compound	linear thermal expansion coefficient (experimental) [10⁻⁶/K]
Pb (fcc, 83 to 292 K)	26.5
Zn (rolled, 293 to 373 K)	31.1
NH4NO3 (IV, along a, 296 K)	-28
BaYCo1.2Cu0.8O6 (double perovskite, oxygen-deficient (O6-delta), wide-range average, may include chemical expansion, 303 to 1123 K)	13.4